| Material | Eg (eV) |
|---|---|
| LaFe0.5Mo0.5O3 | 2.03 |
| Mg3Pb3TeP2O14 | 4.96 |